Measured properties

MnBi (P63/mmc, NiAs type, low-temperature phase, 298 K) by measurement -> magnetic anisotropy constant 1.1 MJ/m³
Y2Fe14B (total uniaxial anisotropy energy, 298 K) by measurement -> magnetic anisotropy constant 1 MJ/m³
Ni48.1Mn30.7Ga17.8Fe2.7Cu0.7 (polycrystal, martensite, effective anisotropy of textured polycrystal, below single-crystal value, 10 K) by measurement -> magnetic anisotropy constant 0.18 MJ/m³
BaZnMnFe16O27 (P63/mmc, polycrystal, W, K1, crystal-oriented sample, 293 K) by measurement -> magnetic anisotropy constant 0.19 MJ/m³
MnBi (hexagonal) by measurement -> magnetic anisotropy constant 1.2 MJ/m³
Co0.014Mg0.75Mn0.53Fe1.71O3.974 (Fd-3m, spinel, K1, 88 K) by measurement -> magnetic anisotropy constant 0.00285 MJ/m³
CrO2 (powder, acicular recording particles) by measurement -> magnetic anisotropy constant 0.025 MJ/m³
SmFe11Ti (I4/mmm, ThMn12 type, K1, 298 K) by measurement -> magnetic anisotropy constant 4.78 MJ/m³
Co1.1Fe1.9O4 (298 K) by measurement -> magnetic anisotropy constant 0.18 MJ/m³
BaCo2Fe16O27 (W-type) by measurement -> magnetic anisotropy constant -0.35 MJ/m³
Ni46.7Mn24.5Ga23.8Fe3.2Cu1.8 (polycrystal, martensite, effective anisotropy of textured polycrystal, below single-crystal value, 10 K) by measurement -> magnetic anisotropy constant 0.24 MJ/m³
Gd0.31(Fe0.38Co0.62)0.69 (amorphous, film, uniaxial Ku, positive for perpendicular easy axis, evaporated film, 298 K) by measurement -> magnetic anisotropy constant -0.008 MJ/m³
Gd0.21(Fe0.38Co0.62)0.79 (amorphous, film, uniaxial Ku, positive for perpendicular easy axis, evaporated film, 298 K) by measurement -> magnetic anisotropy constant -0.0035 MJ/m³
Sm0.85Tm2.15Fe5O12 (Ia-3d, film, garnet, growth-induced uniaxial Ku, epitaxial film, 0.87 um thick) by measurement -> magnetic anisotropy constant 0.0191 MJ/m³
Y2Fe17N3 (P63/mmc, Th2Ni17 type) by measurement -> magnetic anisotropy constant -1.1 MJ/m³
MnTi0.15Fe1.85O4 (K1, 4.35 K) by measurement -> magnetic anisotropy constant 0.1 MJ/m³
Ni0.80Fe0.20 (Fm-3m, fcc, approximate) by measurement -> magnetic anisotropy constant -0.001 MJ/m³
NiFe2O4 (spinel, K1, cubic, 293 K) by measurement -> magnetic anisotropy constant -0.0067 MJ/m³
Mn0.48Zn0.5Fe2.02O4 (Fd-3m, spinel) by measurement -> magnetic anisotropy constant -0.00038 MJ/m³
NiFe2O4 (Fd-3m, inverse spinel, 298 K) by measurement -> magnetic anisotropy constant -0.007 MJ/m³
Co (hexagonal, 293 K) by measurement -> magnetic anisotropy constant 0.43 MJ/m³
Mn0.891Fe2.093O4 (200 K) by measurement -> magnetic anisotropy constant -0.00485 MJ/m³
Y3Fe5O12 (K1, doped with 0.40 wt% Ru and 0.30 wt% Zn, 77 K) by measurement -> magnetic anisotropy constant 0.037 MJ/m³
GdCo4 (amorphous, film, uniaxial Ku, annealed) by measurement -> magnetic anisotropy constant 0.017 MJ/m³
Co0.7Fe0.3 (nominal composition, 298 K) by measurement -> magnetic anisotropy constant -0.043 MJ/m³
CrO2 (tetragonal) by measurement -> magnetic anisotropy constant 0.025 MJ/m³
Fe2O3 (maghemite (γ)) by measurement -> magnetic anisotropy constant -0.00465 MJ/m³
Fe0.35Ni0.65 (K1, 573 K) by measurement -> magnetic anisotropy constant 0.001 MJ/m³
Fe (273 K) by measurement -> magnetic anisotropy constant 0.0481 MJ/m³
Y3Fe5O12 (Ia-3d, garnet, first-order cubic constant K1, 298 K) by measurement -> magnetic anisotropy constant -0.00061 MJ/m³
CoFe2O4 (298 K) by measurement -> magnetic anisotropy constant 0.18 MJ/m³
Zn0.48Fe2.52O4 (K1, 90 K) by measurement -> magnetic anisotropy constant -0.0153 MJ/m³